Reported measurements

| composition | transition pressure [GPa], experimental |
|---|---|
| SiO2 (coesite, to amorphous, irreversible, metastable amorphization) | 30 |
| Ge (Fd-3m, cubic diamond, to tetragonal beta-Sn structure) | 11 |
| Am (Fm-3m, cF4-Cu (fcc), to oF8-Pu type, 298 K) | 10 |
| ZnTe (F-43m, powder, zinc blende, to first high-pressure phase, not rock-salt type; quasihydrostatic, 298 K) | 9.6 |
| Pb3(PO4)2 (monoclinic palmierite-type, to rhombohedral) | 1.8 |
| CaS (Fm-3m, powder, NaCl type, to CsCl-type structure (Pm3m), on compression, approximate) | 40 |
| Y (9R, to dhcp) | 26 |
| K (K-III (incommensurate host-guest), to K-IV, oP8-MnP type) | 54 |
| Cs (II, to Cs III, 298 K) | 4.2 |
| SiO2 (α-quartz, to quartz II) | 21 |
| BiFeO3 (R3c, to monoclinic C2/m) | 3.5 |
| S (to rhombohedral beta-Po structure, approximate) | 160 |